Laboratory data

| composition | optical gap [eV], measured |
|---|---|
| SiC (P63mc, 6H, excitonic band gap) | 3.02 |
| Si (amorphous, hydrogenated, a-Si:H, Tauc plot) | 1.82 |